Task: give the experimental result for TiO2 (300 K).
Answer: band gap 3.03 eV

Q: What band gap has been measured for AlN (P63mc, wurtzite, direct, optical absorption, 77 K)?
A: 6.23 eV.

Q: What band gap has been measured for PbS (galena, direct, 4 K)?
A: 0.29 eV.

Q: What band gap has been measured for In2Se3?
A: 1.3 eV.